Laboratory data

- Cd0.5Zn0.5S: pressure slope of the gap (lab-measured) 53 meV/GPa